Reported measurements

composition, source, bond length [Å]
"Rh2O3 (R-3c, corundum type, for Rh-O)", measured, 2.01
"As (metallic, for As-As)", measured, 2.51
"PdSe2 (distorted pyrite type, oP12, shortest of three Pd-Se distances, for Pd-Se)", measured, 2.438
"Na (Im-3m, bcc, listed as at melting point, for Na-Na)", measured, 3.72
"Zn(NH3)4Mo(O2)4 (I-4, within peroxo group, for O-O)", measured, 1.55
"In (I4/mmm, A6, for In-In)", measured, 3.242
"Ba2YCu3O6.5 (Cu(1)-O(1), chain copper site, for Cu-O)", measured, 1.795
"GaAs (F-43m, zincblende, for Ga-As)", measured, 2.45
"NbF5 (mean of the 4 short bonds in MF6 octahedra, for Nb-F)", measured, 1.77
"CuCrO2 (mcconnellite, for Cu-O)", measured, 1.85
"FeSb2O4 (P42/mbc, schafarzikite, shorter of two Fe-O distances, for Fe-O)", measured, 2.1
"UO2(NO3)2(H2O)6 (water H2O(7), first H, for O-H)", measured, 0.974
"LiSbO3 (mean over octahedral Li-O distances, for Li-O)", measured, 2.05
"Th(NO3)4(H2O)5 (water H2O(2), second H, for O-H)", measured, 0.961
"AuXe2(Sb2F11)2 (cis isomer, F-bridged to Sb, for Au-F)", measured, 2.18
Li (for Li-Li), measured, 3
"CaHAsO4(H2O)3 (As-OH bond, for As-O)", measured, 1.734
"Te (P3121, α-Te, for Te-Te)", measured, 2.83
"Zn(OH)Cl (Pbca, β, shortest of several distances, for Zn-O)", measured, 2.01
"KNO3 (II, N-O(1), uncorrected for thermal motion, for N-O, 298 K)", measured, 1.241
"ZrW2O8 (P213, W1 site, oxygen bridging to Zr, for W-O, 298 K)", measured, 1.801
"Lu2SiO5 (C2/c, monoclinic, mean over 7-coordinated Lu(I) site, for Lu-O)", measured, 2.277
"Mn3(Co(CN)6)2(H2O)13 (Fm-3m, for Co-C)", measured, 1.865
"V7S8 (P3221, eliopoulosite, mean for V3 site, natural sample with minor Ni, Fe, for V-S)", measured, 2.418
"RbI3 (Pnma, shorter bond of asymmetric triiodide, for I-I, 300 K)", measured, 2.833
"Gd2Cl3 (shared edges of Gd6 octahedra, shortest Gd-Gd, for Gd-Gd)", measured, 3.37
"CsO3 (within the ozonide ion, for O-O)", measured, 1.333
"CoP3 (Im-3, skutterudite, shorter side of pnicogen rectangle, for P-P)", measured, 2.24
"Ca2P2O7 (P41, β, to bridging oxygen, second anion, metastable phase, for P-O, 298 K)", measured, 1.62
"KCrF3 (powder, distorted perovskite, two short bonds of compressed CrF6 octahedron; four others longer, for Cr-F)", measured, 2
"Ti4O7 (intermediate triclinic, average over Ti(2) octahedron, for Ti-O, 140 K)", measured, 2
"Th(NO3)4(H2O)5 (water H2O(2), first H, for O-H)", measured, 0.971